Reported measurements

composition	cohesive energy (lab-measured) [eV per atom]
ZnSe (F-43m, zincblende)	2.7